| compound | refractive index, measured |
|---|---|
| (PbMg0.3333Nb0.6667O3)0.65(PbTiO3)0.35 (at 633 nm, in the basal plane, 294 K) | 2.603 |
| MnCa6(Be2OOH)2(Si3O10)2 (at 589 nm, harstigite, greatest principal value) | 1.683 |
| K2Cr2O7 (at 589 nm, greatest principal value) | 1.818 |
| Nb (at 488 nm) | 2.02 |